B6Si (theoretical density) | experimental | density 2.43 g/cm³
(NH4)2ZnCl4 (298 K) | experimental | density 1.88 g/cm³
Cs2MnSn3Se8 (X-ray density) | experimental | density 4.704 g/cm³
Ca10(PO4)6(OH)2 (hydroxyapatite, theoretical (X-ray) density) | experimental | density 3.156 g/cm³